formula & method & superconducting temperature [K] \\
\hline
Hg (solid, isotopic mass 199.55) & experiment & 4.2 \\
Tl2Ba2Ca2Cu3O10 (ceramic, Tl-2223, onset, about 5% other phases) & experiment & 121 \\
YBa2Cu3O7 (approximate, optimally doped) & experiment & 90 \\
Si (heavily boron-doped) & experiment & 0.4 \\
GdFeAsO0.85 & experiment & 53 \\
YBa2Cu3O6.85 (powder, orthorhombic Y123) & experiment & 92 \\
N0.91Nb0.82Ta0.18 (Fm-3m, B1) & experiment & 11 \\
Ta3Sn (Pm-3n, A15, highest reported, composition may deviate from 3:1) & experiment & 8.4 \\
Tl2Ba2CuO6 (I4/mmm, other reports give 10-80 K) & experiment & 90 \\
Ir2Y (Fd-3m, C15) & experiment & 1.4 \\
YB6 (approximate value) & experiment & 7 \\
CaLaBa(Cu0.97Fe0.03)3O7 (P4/mmm, polycrystal, tetragonal, onset, aged 12 years at room temperature) & experiment & 38 \\
EuBa2Cu3O7 (orthorhombic YBa2Cu3O7 type, resistive midpoint, oxygen content 7-y) & experiment & 95 \\
Co3Th7 & experiment & 1.8 \\
ZrNi2Ga (Fm-3m, polycrystal, L2_1 Heusler, resistive midpoint) & experiment & 2.9 \\
Gd2Ba4Cu7O15 (Cmmm, 247, maximum Tc; O15-delta) & experiment & 45 \\